Experimental results

| compound | vacancy migration energy [eV], lab-measured |
|---|---|
| Mo (Im-3m, bcc) | 1.3 |